## Ge (first acceptor state, for Zn)
Experimental results
defect level above the valence band: 0.03 eV

## ZnSe (acceptor, for Sb)
Experimental results
defect level above the valence band: 1.3 eV